Laboratory data

Task: give the experimental result for Eu (Im-3m, bcc).
Answer: Debye temperature 121 K

Task: give the experimental result for Sb2Te3.
Answer: Debye temperature 200 K

Task: give the experimental result for GdRh (Pm-3m, polycrystal, CsCl type, calorimetric).
Answer: Debye temperature 198 K

Q: What Debye temperature has been measured for Mn (from specific heat near T = half the Debye temperature, calorimetric)?
A: 420 K.

Q: What Debye temperature has been measured for Bi (mostly from very low temperature heat capacity, calorimetric)?
A: 119 K.

Task: give the experimental result for Zn (extrapolated to infinite temperature).
Answer: Debye temperature 190 K

Q: What Debye temperature has been measured for KCl (elastic)?
A: 227 K.

Q: What Debye temperature has been measured for Bi2Sr2Ca2Cu3O10?
A: 275 K.

Q: What Debye temperature has been measured for Hf0.9Y0.2O2.1 (Fm-3m, fluorite, Hill average of measured single-crystal constants, elastic, 298 K)?
A: 453.9 K.

Task: give the experimental result for KCl (from elastic constants at 0 K, elastic).
Answer: Debye temperature 233 K

Task: give the experimental result for NbN0.908 (47.6 at.% N, calorimetric).
Answer: Debye temperature 307 K

Q: What Debye temperature has been measured for NaCl (Fm-3m, NaCl structure, near 0 K, calorimetric, 0 K)?
A: 321 K.

Task: give the experimental result for Pb (low-temperature limit, calorimetric).
Answer: Debye temperature 105 K

Task: give the experimental result for TiNi2Al (Heusler).
Answer: Debye temperature 411 K

Q: What Debye temperature has been measured for In (Debye fit where heat capacity is half the Dulong-Petit value, calorimetric)?
A: 129 K.

Q: What Debye temperature has been measured for Ba8Au6Ge40 (type-I clathrate, diffraction)?
A: 235 K.

Task: give the experimental result for Ba8Cu4Ga4Si38 (clathrate type-I, resistivity).
Answer: Debye temperature 300 K

Q: What Debye temperature has been measured for LaIn3 (calorimetric)?
A: 170 K.

Q: What Debye temperature has been measured for Ge (Fd-3m, diamond structure, from specific heat below 4 K, calorimetric)?
A: 362 K.

Q: What Debye temperature has been measured for Hf (from heat capacity at T near half the Debye temperature, calorimetric)?
A: 195 K.

Task: give the experimental result for Bi (for T near half the Debye temperature, calorimetric).
Answer: Debye temperature 120 K

Q: What Debye temperature has been measured for Zn (from anisotropic mean square displacement at 4.2-47 K, two-temperature Debye model, in the basal plane)?
A: 242 K.

Q: What Debye temperature has been measured for Mg3Al2Si3O12 (pyrope, from room-temperature elastic moduli, elastic, 298 K)?
A: 788 K.

Q: What Debye temperature has been measured for Hf (calorimetric, 8.26 K)?
A: 240 K.

Q: What Debye temperature has been measured for Al (Fm-3m, fcc, elastic, 0 K)?
A: 430 K.

Q: What Debye temperature has been measured for C (diamond)?
A: 2250 K.

Q: What Debye temperature has been measured for Pd (calorimetric)?
A: 271 K.

Task: give the experimental result for Ru (hcp, calorimetric, 298 K).
Answer: Debye temperature 415 K

Task: give the experimental result for CaF2 (from heat capacity near T = half theta, calorimetric).
Answer: Debye temperature 470 K

Q: What Debye temperature has been measured for Ca (from liquid-helium-range heat capacity, calorimetric)?
A: 230 K.

Task: give the experimental result for CdSe (P63mc, wurtzite, 80 K).
Answer: Debye temperature 230 K

Task: give the experimental result for Ba8Pt3.8Si42.2 (type-I clathrate).
Answer: Debye temperature 215 K